Experiments find that Mn (film, average over primary energies) has a bulk plasmon energy of 21.7 eV.
Experiment gives LiC6 (stage 1 graphite intercalation compound, free-carrier intraband plasmon, momentum transfer near 0.1 1/A) a bulk plasmon energy of 2.85 eV.
Experiment gives KBr a bulk plasmon energy of 13.5 eV.
Experiment gives BN (film, hexagonal) a bulk plasmon energy of 25.5 eV.
Experiments find that SiO2 (amorphous, film, thin film on Si(001)) has a bulk plasmon energy of 22 eV.
Experiments find that TiS2 (pi plasmon only, q perpendicular to c, in the basal plane) has a bulk plasmon energy of 7.3 eV.
Experiment gives Ge a bulk plasmon energy of 15.9 eV.
Experiment gives TaSe2 (P63/mmc, 2H, low-energy conduction-electron plasmon) a bulk plasmon energy of 1.05 eV.
Experiment gives Nb (higher of two volume plasmons) a bulk plasmon energy of 20.8 eV.
Experiment gives SrF2 (plasmon involving metal np band) a bulk plasmon energy of 30.6 eV.
Experiment gives Yb a bulk plasmon energy of 9.5 eV.
Experiment gives MoS2 (molybdenite, main loss-function peak, E perpendicular to c, in the basal plane, 298 K) a bulk plasmon energy of 23.3 eV.
Experiments find that InSb (298 K) has a bulk plasmon energy of 12.8 eV.
Experiment gives ZnO (from loss function, E perpendicular to c, in the basal plane) a bulk plasmon energy of 18.95 eV.
Experiment gives TiTe2 (pi plasmon only, q perpendicular to c, in the basal plane) a bulk plasmon energy of 6.9 eV.
Experiment gives MgF2 (P42/mnm, rutile, from optical spectra) a bulk plasmon energy of 25 eV.
Experiment gives Al0.44Ga0.56N (film) a bulk plasmon energy of 20.25 eV.
Experiments find that K (film, volume plasmon, from optical measurements) has a bulk plasmon energy of 3.72 eV.
Experiment gives Ba a bulk plasmon energy of 7.2 eV.
Experiments find that In (film, from light emission of electron-bombarded thin film, not energy loss) has a bulk plasmon energy of 11.8 eV.
Experiment gives Al (approximate) a bulk plasmon energy of 15 eV.
Experiments find that SiN0.36 (amorphous, film, hydrogenated a-SiNx:H, about 2.4e22 H per cm3) has a bulk plasmon energy of 19.02 eV.
Experiments find that Ti2AlC has a bulk plasmon energy of 18.1 eV.
Experiments find that Bi has a bulk plasmon energy of 14.4 eV.